Reported measurements

formula	superconducting temperature (experimental) [K]
HfV2	9.2
SN (polythiazyl, (SN)x)	0.3
Y0.18La0.24Nd0.14Sm0.14Eu0.15Gd0.15Ba2Cu3O7 (polycrystal, oxygen content 7-delta)	93
Y0.7Gd0.3Ba1.9Sr0.1Cu3O6.60 (ceramic, orthorhombic, sintered in air then oxygen, slow air cooling)	81
La0.2Y0.8B6	5.8